composition & method & static permittivity \\
\hline
PbTiO3 (ceramic, poled ceramic, along poling axis, constant stress (free)) & experiment & 170 \\
TiO2 (P42/mnm, rutile, low frequency, in the basal plane, 300 K) & experiment & 86 \\